Values from experiment

Fe by measurement -> heat capacity 25.49 J/(mol K)